- Pb0.05Sn0.95Te (Fm-3m, NaCl structure): unit cell (measured) a = 6.32 Å
- FeB (B27 type): unit cell (measured) a = 5.51 Å, b = 2.95 Å, c = 4.06 Å
- FeB29.5 (R-3m, β-rhombohedral): unit cell (measured) a = 10.97 Å, c = 23.88 Å
- Sb4S5Cl2 (orthorhombic): unit cell (measured) a = 10.5 Å, b = 11.1 Å, c = 9.4 Å